Measured properties

SiO2 (amorphous, film, thermally grown on Si) was studied experimentally, and its refractive index equals 1.5.
CaPd(CN)4(H2O)5 (at 646 nm, orthorhombic, middle principal value) was studied experimentally, and its refractive index equals 1.6.
Na2CO3 (at 589 nm, anisotropic crystal) was studied experimentally, and its refractive index equals 1.5.
As measured, Ge (mid-IR optics) is found to have a refractive index of 4.
As measured, SmOF (at 589 nm, tetragonal, least principal value) is found to have a refractive index of 1.7.
As measured, CaLiAl2(AlBeSi2)O10(OH)2 (C2/c, at 589 nm, bityite, 2M1 polytype, greatest principal value) is found to have a refractive index of 1.7.
As measured, BP (at 589 nm) is found to have a refractive index of 3.1.
As measured, Ca2MgSi2O7 (at 589 nm, åkermanite, along c) is found to have a refractive index of 1.6.
PbTe (film, at 1500 nm, indicative, varies with preparation) was studied experimentally, and its refractive index equals 4.5.
As measured, LiGaO2 (at 1600 nm, least principal value) is found to have a refractive index of 1.7.
As measured, Ca2SiO4(H2O) (at 589 nm, second orthorhombic phase ({100} laths), greatest principal value) is found to have a refractive index of 1.6.
As measured, (NH4)Fe(SO4)2(H2O)12 (Pa-3, at 589 nm, lonecreekite) is found to have a refractive index of 1.5.
Ca5(AsO4)3Cl (P63/m, at 589 nm, turneaureite, natural mineral with minor Mn, P, F, along c) was studied experimentally, and its refractive index equals 1.7.
Na3AlF6 (at 589 nm, cryolite, monoclinic, greatest principal value) was studied experimentally, and its refractive index equals 1.3.
K2Ce(NO3)6 (at 589 nm, least principal value) was studied experimentally, and its refractive index equals 1.7.
CaMg0.5AlSi1.5O6 (at 589 nm, clinopyroxene, greatest principal value) was studied experimentally, and its refractive index equals 1.7.
As measured, Na2SO4 (at 589 nm, middle principal value) is found to have a refractive index of 1.5.
Re (at 589 nm, bulk) was studied experimentally, and its refractive index equals 3.2.
As measured, Na0.2Ca0.8Al1.8Si2.2O8 (at 589 nm, plagioclase (bytownite), greatest principal value) is found to have a refractive index of 1.6.
As measured, Fe (at 492 nm, 45° angle of incidence, magneto-optic measurement, 298 K) is found to have a refractive index of 2.3.
As measured, CaO (at 589 nm, lime, cubic) is found to have a refractive index of 1.8.
As measured, Zn2PO4(OH) (P-1, at 589 nm, tarbuttite, middle principal value) is found to have a refractive index of 1.7.
As measured, Al(OH)3 (P-1, at 589 nm, nordstrandite, middle principal value) is found to have a refractive index of 1.6.
As measured, BaF2 (at 270 nm) is found to have a refractive index of 1.5.
As measured, KAlSi2O6 (at 589 nm, leucite, birefringent) is found to have a refractive index of 1.5.
As measured, CaMgB6O8(OH)6(H2O)8 (at 589 nm, inderborite, least principal value) is found to have a refractive index of 1.5.
Al2O3 (R-3c, at 500 nm, sapphire, along c) was studied experimentally, and its refractive index equals 1.8.
As measured, PbMoO4 (at 589 nm, wulfenite, single value) is found to have a refractive index of 2.4.
As measured, CaWO4 (I41/a, scheelite) is found to have a refractive index of 1.9.
As measured, Yb3Si2O7 (at 589 nm, greatest principal value) is found to have a refractive index of 1.8.
As measured, Y3Al5O12 (at 1064 nm, Nd3+ doped) is found to have a refractive index of 1.8.
Eu3Si2O7 (at 589 nm, least principal value) was studied experimentally, and its refractive index equals 1.8.